Reported measurements

According to lab measurements, RbI has a cohesive energy of 2.7 eV per atom.
According to lab measurements, Fe (heat of sublimation) has a cohesive energy of 4.1 eV per atom.
In the laboratory, Mo (heat of sublimation at 298 K, 298 K) shows a cohesive energy of 6.9 eV per atom.
According to lab measurements, NbN (Fm-3m, NaCl type) has a cohesive energy of 7.5 eV per atom.
In the laboratory, Si (sublimation enthalpy) shows a cohesive energy of 4.7 eV per atom.
According to lab measurements, I2 (standard enthalpy of atomisation, 298 K) has a cohesive energy of 1.1 eV per atom.
In the laboratory, Hg (solid) shows a cohesive energy of 0.67 eV per atom.
According to lab measurements, Ta (bcc, sublimation enthalpy, 298 K) has a cohesive energy of 8.1 eV per atom.